Reported measurements

According to lab measurements, Fe3Sn2 (from power-law fit of spin stiffness) has a Curie temperature of 662 K.